## Mn5(AsO4)2(OH)4 (at 589 nm, arsenoclasite, corrected from originally reported 1.808, least principal value)
Experimental results
refractive index: 1.787

## GaN (P63mc, at 1240 nm, wurtzite)
Experimental results
refractive index: 2.35

## Y3Al5O12 (Ia-3d, ceramic, at 1064 nm, garnet, Nd-doped, transparent ceramic)
Experimental results
refractive index: 1.82

## SrCl2(H2O)6 (at 589 nm, trigonal, along c)
Experimental results
refractive index: 1.487

## Mg7Si8O22(OH)2 (at 589 nm, anthophyllite, least principal value)
Experimental results
refractive index: 1.584

## ZnTe (at 1064 nm)
Experimental results
refractive index: 2.79

## Si (at 1.22364e+06 nm, at 245 GHz, 298 K)
Experimental results
refractive index: 3.4182

## ZnTe (n_infinity, electronic long-wavelength limit)
Experimental results
refractive index: 2.7

## Al2O3 (R-3c, at 104384 nm, sapphire, in the basal plane)
Experimental results
refractive index: 3.106

## Na2Mg(SO4)2(H2O)5 (at 589 nm, konyaite, single value for biaxial crystal)
Experimental results
refractive index: 1.468

## GaN (at 365 nm, approximate, at the band edge)
Experimental results
refractive index: 2.79

## ZnS (ceramic, at 3000 nm, hot-pressed)
Experimental results
refractive index: 2.25

## CrCl3 (at 589 nm)
Experimental results
refractive index: 1.64

## LiTaO3 (at 3390 nm, in the basal plane)
Experimental results
refractive index: 2.06

## Na2HAsO4(H2O)7 (at 589 nm, monoclinic, middle principal value)
Experimental results
refractive index: 1.466

## C (at 546 nm, diamond)
Experimental results
refractive index: 2.41

## KAlSi3O8 (at 589 nm, orthoclase, anisotropic crystal)
Experimental results
refractive index: 1.52

## CsI (at 305 nm)
Experimental results
refractive index: 2

## CaZrSi2O7 (C2, at 589 nm, gittinsite, middle principal value)
Experimental results
refractive index: 1.736

## KH2PO4 (I-42d, at 213.9 nm, tetragonal, in the basal plane)
Experimental results
refractive index: 1.6018

## ZnTe (F-43m, at 690 nm, zincblende)
Experimental results
refractive index: 2.93

## Na5P3O10(H2O)6 (at 589 nm, least principal value)
Experimental results
refractive index: 1.449

## CaTiSiO5 (at 589 nm, titanite, single value listed)
Experimental results
refractive index: 1.99

## (NH2OH)2H2GeF6(H2O)2 (at 589 nm, middle principal value)
Experimental results
refractive index: 1.438